Reported measurements

By experiment, one obtains for NaCl (granulated salt) a heat capacity of 51.4 J/(mol K). Measurements on BaCO3 (Pnma, witherite, 295.9 K) yield a heat capacity of 85.2 J/(mol K). Measurements on Cu (electrolytic tough pitch, C11000, 298 K) yield a heat capacity of 24.5 J/(mol K). By experiment, one obtains for Os (P63/mmc, hcp, 298 K) a heat capacity of 24.5 J/(mol K). By experiment, one obtains for ZnS (F-43m, sphalerite, 298.15 K) a heat capacity of 45.19 J/(mol K). By experiment, one obtains for RbCl (298 K) a heat capacity of 52.41 J/(mol K). By experiment, one obtains for MoS2 (α, 298 K) a heat capacity of 63.6 J/(mol K). By experiment, one obtains for Al (at STP) a heat capacity of 24.3 J/(mol K). Measurements on Zn (specific heat relative to water = 1, historical 1819 measurement) yield a heat capacity of 25.4 J/(mol K). By experiment, one obtains for Mg a heat capacity of 23.1 J/(mol K). By experiment, one obtains for ZnS (295 K) a heat capacity of 49 J/(mol K). Measurements on Ti (commercially pure grades 1-4) yield a heat capacity of 25.2 J/(mol K). Measurements on Y3Al5O12 (cubic garnet, 300 K) yield a heat capacity of 350 J/(mol K). By experiment, one obtains for Ca3(PO4)2 (α, 298 K) a heat capacity of 231.58 J/(mol K). By experiment, one obtains for B (rhombohedral, 293 K) a heat capacity of 11.09 J/(mol K). Measurements on MgWO4 (P2/c, monoclinic, 298.15 K) yield a heat capacity of 109.14 J/(mol K). By experiment, one obtains for Ni (mean over 0 to 100 C, 273 to 373 K) a heat capacity of 25.3 J/(mol K). Measurements on S (mean over 0 to 100 C, 273 to 373 K) yield a heat capacity of 22.4 J/(mol K). By experiment, one obtains for CuCl (298 K) a heat capacity of 48.52 J/(mol K). Measurements on B(OH)3 (triclinic, 298 K) yield a heat capacity of 81.34 J/(mol K). Measurements on La (273 to 373 K) yield a heat capacity of 26.07 J/(mol K). Measurements on Y (α, 300 K) yield a heat capacity of 26.7 J/(mol K). Measurements on Ca3B2O6 (300 K) yield a heat capacity of 185 J/(mol K). By experiment, one obtains for Zr (293 K) a heat capacity of 26.3 J/(mol K). By experiment, one obtains for MgO (298 K) a heat capacity of 37.15 J/(mol K). By experiment, one obtains for Sc (hcp, 293 K) a heat capacity of 24.5 J/(mol K). By experiment, one obtains for Ta (mean over 0 to 100 °C, 273 to 373 K) a heat capacity of 25.3 J/(mol K). Measurements on Pd (298.15 K) yield a heat capacity of 25.98 J/(mol K). By experiment, one obtains for Co (mean over 0-100 C, 273 to 373 K) a heat capacity of 25.6 J/(mol K). Measurements on Cu (historical Dulong-Petit data) yield a heat capacity of 25.2 J/(mol K). Measurements on U (mean over range, 273 to 373 K) yield a heat capacity of 28.6 J/(mol K). By experiment, one obtains for Fe (technically pure, 293 K) a heat capacity of 25.7 J/(mol K).